Experimental results

Experiment gives Cu a Vickers hardness of 35 kgf/mm².
Experiment gives Ca5(PO4)3F (apatite, polished section, 10 um indent diagonal) a Vickers hardness of 610 kgf/mm².
Experiments find that Cr23C6 has a Vickers hardness of 1060 kgf/mm².
Experiment gives Ba a Vickers hardness of 4.2 kgf/mm².